Reported measurements

Measurements on Sb (refined metal) yield a resistivity of 42 μΩ cm. Measurements on Ag (99.78% pure, 298 K) yield a resistivity of 1.6 μΩ cm. By experiment, one obtains for Co (polycrystal, 78.2 K) a resistivity of 0.9 μΩ cm. By experiment, one obtains for Mn (273.2 K) a resistivity of 143 μΩ cm. By experiment, one obtains for Cu0.7153Pd0.2847 (300 K) a resistivity of 22 μΩ cm. By experiment, one obtains for Cu0.54Ni0.46 a resistivity of 50 μΩ cm. By experiment, one obtains for TiSi2 (Cmcm, film, C49, Ti on Si annealed 600 C, stacking faults 2e5 per cm, 298 K) a resistivity of 60 μΩ cm. Measurements on Pd (973 K) yield a resistivity of 33 μΩ cm. By experiment, one obtains for Fe (293 K) a resistivity of 11 μΩ cm. Measurements on YbNi4P2 (along c, 300 K) yield a resistivity of 60 μΩ cm. Measurements on Pt (673 K) yield a resistivity of 25 μΩ cm. By experiment, one obtains for Fe0.736Si0.164Al0.100 (Sendust, 9.5 wt% Si, 5.6 wt% Al, typical value) a resistivity of 85 μΩ cm. By experiment, one obtains for TiSi2 (film, formed by reacting metal on polysilicon) a resistivity of 15 μΩ cm. By experiment, one obtains for Li0.514Cd0.486 (printed value is electrical conductivity, 323 K) a resistivity of 10 μΩ cm. Measurements on Sn (metallurgical (not electrodeposited)) yield a resistivity of 12 μΩ cm. Measurements on V80Al20 (bcc, arc melted disordered alloy, absolute accuracy 15%, 77 K) yield a resistivity of 141 μΩ cm. By experiment, one obtains for Mg (295 K) a resistivity of 4.4 μΩ cm. By experiment, one obtains for Mo (residual resistivity subtracted, 295 K) a resistivity of 5.3 μΩ cm. Measurements on Pd (293 K) yield a resistivity of 11 μΩ cm. Measurements on TiSi2 (film, cosputtered alloy film) yield a resistivity of 25 μΩ cm. Measurements on TiSi2 (film, cosputtered, sintered at 900 C) yield a resistivity of 25 μΩ cm. Measurements on Cu0.796Pd0.204 (70 wt% Cu, 293 K) yield a resistivity of 17 μΩ cm. Measurements on Fe0.156Ni0.844 (273 K) yield a resistivity of 13 μΩ cm. By experiment, one obtains for Fe0.717Al0.283 (16 wt% Al, approximate composition) a resistivity of 145 μΩ cm. Measurements on Pt0.823Ir0.177 yield a resistivity of 29 μΩ cm. By experiment, one obtains for Ga (along c, 273 K) a resistivity of 50 μΩ cm. Measurements on Zn (hexagonal, along c, 273 K) yield a resistivity of 5.8 μΩ cm. Measurements on Sm (rhombohedral, 293 K) yield a resistivity of 105 μΩ cm. Measurements on Cu0.977Al0.023 (polycrystal, 300 K) yield a resistivity of 4.7 μΩ cm. By experiment, one obtains for Dy (298 K) a resistivity of 91 μΩ cm. Measurements on Pb (conductivity, pure, 273 K) yield a resistivity of 20 μΩ cm. Measurements on Ce (300 K) yield a resistivity of 74 μΩ cm.